Reported measurements

- Ni(OH)1.5Cl0.5 (CdI2 type): unit cell (experimental) a = 3.15 Å
- Ca12Al14O33 (I-43d, cubic): unit cell (experimental) a = 11.982 Å
- MnSb (hexagonal): unit cell (experimental) a = 4.14 Å
- Cu2ZnSnS4 (I-4, powder, kesterite): unit cell (experimental) a = 5.434 Å, c = 10.868 Å